Laboratory data

ZnSe (300 K) | lab-measured | band gap 2.67 eV
V4O7 | lab-measured | band gap 0.15 eV
CdSiAs2 (I-42d, chalcopyrite, conduction minimum at Gamma) | lab-measured | band gap 1.55 eV
ZnO (direct) | lab-measured | band gap 3.27 eV
Gd2O3 (film, photoconductivity) | lab-measured | band gap 5.8 eV
SrO | lab-measured | band gap 6.0 eV
GaAs0.6P0.4 (direct, 300 K) | lab-measured | band gap 1.93 eV
ZnTe (0 K) | lab-measured | band gap 2.39 eV
AgGaSe2 (I-42d, chalcopyrite, 298 K) | lab-measured | band gap 1.8 eV
Cu2O (direct, approximate value) | lab-measured | band gap 2.0 eV
GaN (hexagonal) | lab-measured | band gap 3.45 eV
AlSb (F-43m, zincblende, indirect, X minimum, 4 K) | lab-measured | band gap 1.7 eV
Cs2O (approximate) | lab-measured | band gap 2.0 eV
AlAs | lab-measured | band gap 2.18 eV
In2Te3 (β, indirect, optical, 300 K) | lab-measured | band gap 1.02 eV
NdGaO3 | lab-measured | band gap 3.8 eV
Ga0.69In0.31As (polycrystal, direct, n = 5e16 to 2.5e18 cm-3, photoconductivity, 210 K) | lab-measured | band gap 0.97 eV
Bi2NdNbO7 | lab-measured | band gap 2.25 eV
V2O3 (film, insulating phase, 77 K) | lab-measured | band gap 0.45 eV
Cu2CdGeSe4 (I-42m, stannite, indirect, 300 K) | lab-measured | band gap 1.29 eV
SnSe (approximate) | lab-measured | band gap 0.9 eV
Cu2S (γ, bulk sample, transmission and reflection, 300 K) | lab-measured | band gap 1.21 eV
Cu2ZnGeS4 (Pmn21, wurtz-stannite, direct) | lab-measured | band gap 2.25 eV
SnO2 (macroscopic bulk) | lab-measured | band gap 3.6 eV